Forbidden gap
- BaMg3SiN4: 4.0 eV
- BaAl2O4: 5.8 eV